| compound | Young's modulus [GPa], measured |
|---|---|
| B (representative value) | 420 |
| W (same in all crystallographic directions) | 390 |
| Ag (along [110]) | 81.3 |
| Ta (cubic, 298 K) | 183.69 |
| SiO2 (amorphous, film, wet-grown oxide) | 70 |
| Al2O3 (R-3c, sapphire) | 427.48 |
| AlN (ceramic, hot pressed without additives, near theoretical density) | 323 |
| Yb0.13Ba0.10Co4Sb12 (polycrystal, spark plasma sintered) | 139 |
| NaCl | 44 |
| TiO2 (tetragonal) | 280 |
| Al2O3 (ceramic, typical substrate value) | 359 |
| As2S3 (amorphous) | 17.61 |
| Al (fcc) | 66 |
| SiO2 (amorphous, fused quartz fiber) | 69 |
| LiF (polycrystal, cubic, 293 K) | 116 |
| SiC (ceramic, β, sintered, General Electric, 298 K) | 378 |
| Cd (hcp, along c) | 28 |
| BN (ceramic, hexagonal, hot-pressed, perpendicular to pressing direction, 973 K) | 3.4 |
| GaSb (F-43m, zincblende, isotropic polycrystal average) | 88 |
| Al2O3 (ceramic, 99.9% Al2O3, 298 K) | 386 |
| BN (polycrystal, hexagonal, pyrolytic, parallel to deposition surface, along a, 298 K) | 24.8 |
| CaNa(PO3)3 (tensile modulus of fibre, along fibre axis) | 124 |
| Si3N4 (ceramic, hot-pressed, Si3N4 > 95%) | 310 |
| YB6 | 383 |
| Mg (cast) | 44.8 |
| SiO2 (CHA zeolite, microporous zeolite) | 48.9 |
| Te (A8) | 47.1 |
| BN (hexagonal (h-BN), along c) | 30 |
| Al2O3 (film, PLD coating, amorphous matrix with 2-5 nm Al2O3 nanocrystals) | 195.3 |
| AlN (P63mc, ceramic, wurtzite) | 300 |
| Ho | 67.18 |
| Mg (commercially pure) | 44 |